Reported measurements

compound	formation enthalpy (experimental) [kJ/mol]
CaAl2Si4O12(H2O)4 (laumontite, 298 K)	-7268.5
Mg3As2 (cubic)	-421
Na2PtCl6(H2O)6 (298 K)	-2918
Na2Ca3Si6O16 (298 K)	-8363.8
ThO2 (298 K)	-1230.5
Nd(NO3)3 (298 K)	-1230.9
NH4HS	-159
Cu2O (298 K)	-169
NaClO4	-385.7
LaAl2 (cubic, 298 K)	-151
CsHS (298 K)	-263
TiN (Fm-3m, B1, 298.15 K)	-337.9
Ag8Tl2S5 (298 K)	-287.5
Fe3P (298 K)	-164
CoO (rock-salt, 298 K)	-239
CeO2 (298 K)	-1090.4
AlNi (ordered)	-118
RbTaCl6 (298 K)	-1363.9
Be(OH)2 (α, 298 K)	-902
Ta2C (298.15 K)	-208.4
Nd6WO12	-6466
SiC (β, 298 K)	-65.3
NdCl3(H2O)6 (298.15 K)	-2874.2
OsS2 (298 K)	-146
UO3 (amorphous, 298 K)	-1209
Sn2S3 (298 K)	-263.59
TaB2 (P6/mmm, hexagonal)	-192.5
TlBr (298 K)	-172.4
CrAsO4 (298.15 K)	-1062.1
KMnO4 (298 K)	-837
LaTl3 (Pm-3m, AuCu3 type, 298 K)	-181
SnS (orthorhombic, 298 K)	-107.9